Sb2S3 (stibnite) was studied experimentally, and its band gap equals 1.72 eV. As measured, Hg0.89Mn0.11Te (indium-doped n-type, at helium temperatures) is found to have a band gap of 0.17 eV. (Al0.12Ga0.88)0.5In0.5P (direct) was studied experimentally, and its band gap equals 2.02 eV. As measured, SnO2 (approximate value) is found to have a band gap of 3.7 eV.